{"formula": "Al2O3 (ceramic, at least 99% pure)", "source": "experimental", "thermal conductivity [W/(m K)]": 30}
{"formula": "Nd2Zr2O7 (Fd-3m, ceramic, pyrochlore, 1073 K)", "source": "experimental", "thermal conductivity [W/(m K)]": 1.6}
{"formula": "BaF2 (Fm-3m, fluorite, 286 K)", "source": "experimental", "thermal conductivity [W/(m K)]": 11.72}
{"formula": "PbTe0.63Se0.37 (solid solution, 37% PbSe)", "source": "experimental", "thermal conductivity [W/(m K)]": 0.962}
{"formula": "Sm2FeTaO7 (ceramic, 273 K)", "source": "experimental", "thermal conductivity [W/(m K)]": 1.65}
{"formula": "SiC (ceramic, engineering ceramic, density 3100 kg/m3, 298 K)", "source": "experimental", "thermal conductivity [W/(m K)]": 126}
{"formula": "La (α, dhcp, 298 K)", "source": "experimental", "thermal conductivity [W/(m K)]": 13.4}
{"formula": "In (superconducting state; typical value, depends on purity and specimen size, 0.6 K)", "source": "experimental", "thermal conductivity [W/(m K)]": 7}
{"formula": "Nb4AlC3 (ceramic, highly oriented (textured) sample, along c)", "source": "experimental", "thermal conductivity [W/(m K)]": 14.1}
{"formula": "Fe (RRR 300, smoothed fit to measured data, 300 K)", "source": "experimental", "thermal conductivity [W/(m K)]": 79}
{"formula": "MoSi2 (ceramic, 0-10% porosity, 1273 K)", "source": "experimental", "thermal conductivity [W/(m K)]": 12.6}
{"formula": "Mg5Al2Si3O10(OH)8 (clinochlore, perpendicular to cleavage plane, average, along c)", "source": "experimental", "thermal conductivity [W/(m K)]": 1.97}
{"formula": "Ir (273 to 373 K)", "source": "experimental", "thermal conductivity [W/(m K)]": 148}
{"formula": "Mo2C (hexagonal)", "source": "experimental", "thermal conductivity [W/(m K)]": 31.8}
{"formula": "LuCo4Sb12 (filled skutterudite, approximate, preliminary result, metastable phase, 300 K)", "source": "experimental", "thermal conductivity [W/(m K)]": 1.4}
{"formula": "H2 (solid, para-hydrogen with 0.5% ortho, 10 K)", "source": "experimental", "thermal conductivity [W/(m K)]": 3}
{"formula": "Pt (commercially pure metal, 293 K)", "source": "experimental", "thermal conductivity [W/(m K)]": 73}
{"formula": "GaN (bulk HVPE-grown, along c, 300 K)", "source": "experimental", "thermal conductivity [W/(m K)]": 251}
{"formula": "ZrO2 (cubic, stabilised with CaO, 773 K)", "source": "experimental", "thermal conductivity [W/(m K)]": 2.1}
{"formula": "Co (polycrystal, 1000 K)", "source": "experimental", "thermal conductivity [W/(m K)]": 52}
{"formula": "Si3N4 (ceramic, approximate, dense pressureless-sintered or hot-pressed ceramic, 298 K)", "source": "experimental", "thermal conductivity [W/(m K)]": 30}
{"formula": "TiN (1273 K)", "source": "experimental", "thermal conductivity [W/(m K)]": 26}
{"formula": "Zr (293 K)", "source": "experimental", "thermal conductivity [W/(m K)]": 21.3}
{"formula": "VN (ceramic, pressed and sintered, 298 K)", "source": "experimental", "thermal conductivity [W/(m K)]": 31}
{"formula": "BeO (adamantine, 298 K)", "source": "experimental", "thermal conductivity [W/(m K)]": 370}
{"formula": "Cr (polycrystal, 1000 K)", "source": "experimental", "thermal conductivity [W/(m K)]": 71}
{"formula": "ZnS (sphalerite)", "source": "experimental", "thermal conductivity [W/(m K)]": 26.6}
{"formula": "MgO (ceramic, 293 K)", "source": "experimental", "thermal conductivity [W/(m K)]": 40.7}
{"formula": "Al2O3 (ceramic, nominal 99.5% Al2O3, specific gravity 3.89, 373 K)", "source": "experimental", "thermal conductivity [W/(m K)]": 25.9}
{"formula": "Y2O3 (ceramic, approximate typical value, dense, fine-grained, 298 K)", "source": "experimental", "thermal conductivity [W/(m K)]": 18}
{"formula": "B4C (ceramic, rhombohedral, 293 K)", "source": "experimental", "thermal conductivity [W/(m K)]": 28}
{"formula": "Eu0.2Yb0.2Ca0.6Mg2Bi2 (P-3m1, polycrystal, CaAl2Si2 type, p-type, 200-500 nm grains with nanoprecipitates, 873 K)", "source": "experimental", "thermal conductivity [W/(m K)]": 0.9}